Reported measurements

K7U6F31 | measured | melting point 789 °C
BaBi2B4O10 | measured | melting point 730 °C